- Fe3Ga1.7As0.3 (P63/mmc, powder, B8_2 superstructure): unit cell (measured) a = 8.1 Å, c = 5 Å
- La2CaB10O19: unit cell (measured) c = 9.119 Å
- Li3Cd (fcc, disordered): unit cell (measured) a = 4.259 Å
- K2NbO3F (K2NiF4 type): unit cell (measured) a = 3.956 Å, c = 13.67 Å
- Cd2P3I (powder): unit cell (measured) a = 8.243 Å, b = 9.334 Å, c = 7.516 Å
- NaCaPO4 (powder, orthorhombic Pn21a, doped with 1 mol% Sm): unit cell (measured) a = 20.39 Å, b = 5.412 Å, c = 9.161 Å
- Fe0.585Ni0.415 (fcc, 285 K): unit cell (measured) a = 3.588 Å
- LaC2 (I4/mmm, α, tetragonal CaC2 type): unit cell (measured) a = 3.935 Å, c = 6.571 Å